In the laboratory, NiMnSb (cubic, low temperature) shows a saturation moment per atom of 1.3 μB.